| compound | cohesive energy [kJ/mol], measured |
|---|---|
| Na (heat of atomization at 298 K, 298 K) | 108 |
| Au (standard enthalpy of atomization at 25 C, most stable form, 298 K) | 344 |
| Rb (standard enthalpy of atomization) | 81 |
| Fe (enthalpy of atomization) | 416.3 |
| Cu (standard enthalpy of atomisation, 298 K) | 338 |
| K (standard enthalpy of atomisation (sublimation), not 0 K) | 89 |
| Sn (enthalpy of atomisation of the solid metal) | 301 |
| P (sublimation enthalpy to atoms) | 316.5 |
| Cs (enthalpy of atomisation at 298 K, 298 K) | 78 |
| Mn (sublimation enthalpy at 298 K, 298 K) | 280.7 |
| Na (standard atomization enthalpy) | 108.7 |
| Hf (enthalpy of atomisation, 298 K) | 618 |
| Ga (sublimation enthalpy at 298.15 K, 298 K) | 272 |
| Hf (enthalpy of atomisation at 298 K, not 0 K, 298 K) | 619 |
| Hf (atomisation enthalpy) | 607 |
| Re (0 K) | 769 |